Reported measurements

compound & method & Poisson's ratio \\
\hline
SiO2 (amorphous, film, ion-beam sputtered, as deposited) & experiment & 0.15 \\
Ti (commercially pure) & experiment & 0.34 \\
Ga2O3 (C2/m, β, Voigt average from measured single-crystal stiffnesses) & experiment & 0.295 \\
Cu & experiment & 0.327 \\
K2.8Li1.55Nb5.11O15 (tetragonal, Hill average of single-crystal constants, adiabatic, 298 K) & experiment & 0.234 \\
C (Fd-3m, diamond, nu21, cube axes, along [100]) & experiment & 0.104 \\
BeAl2O4 (Pnma, alexandrite, Cr-doped) & experiment & 0.3 \\
BN (hexagonal (h-BN)) & experiment & 0.3 \\
CsBr (polycrystal, Hill average computed from single-crystal elastic constants, 220 K) & experiment & 0.26 \\
Na (Im-3m, bcc) & experiment & 0.342 \\
Mn2SiO4 (isotropic, derived from measured elastic moduli, 400 K) & experiment & 0.315 \\
TiC & experiment & 0.2 \\
Ti3AlC2 & experiment & 0.2 \\
SrSO4 (celestite, isotropic polycrystal average) & experiment & 0.38 \\
Al2O3 (R-3c, ceramic, α, 99.5% purity commercial ceramic) & experiment & 0.22 \\
Ge (quasi-isotropic, 298 K) & experiment & 0.2105 \\
Si3N4 (ceramic, sintered with Y2O3 sintering aid, 298 K) & experiment & 0.23 \\
NiAl (298 K) & experiment & 0.313 \\
Pd0.775Cu0.06Si0.165 (amorphous, as-spun metallic glass ribbon) & experiment & 0.41 \\
Mg2Al4Si5O18 (ceramic, cordierite, typical sintered body) & experiment & 0.3 \\
Al2O3 (R-3c, α-Al2O3, adiabatic, Hill average of single-crystal constants, 298 K) & experiment & 0.233 \\
NaF (Fm-3m, rock salt, from stiffness constants, along [100]) & experiment & 0.21 \\
Cu (polycrystal, 99.92% Cu with 0.04% oxygen, hot-rolled) & experiment & 0.33 \\
NaF & experiment & 0.2 \\